Values from experiment

ZnS (cubic, 298 K) | experimental | hole mobility 0.001 m²/(V s)
Ge (photoexcited holes under room-temperature background radiation, Cu-doped, donors 1.7e13, acceptors 2.2e15 cm-3, Hall, 15 K) | experimental | hole mobility 14 m²/(V s)